(ZrO2)0.821(Y2O3)0.179 (cubic) was studied experimentally, and its elastic constant C11 equals 390.4 GPa.
As measured, GaSe (P-6m2, ε) is found to have an elastic constant C11 of 105 GPa.
V (Im-3m, bcc, adiabatic, 300 K) was studied experimentally, and its elastic constant C11 equals 228 GPa.
As measured, CaMgSi2O6 (diopside) is found to have an elastic constant C11 of 200 GPa.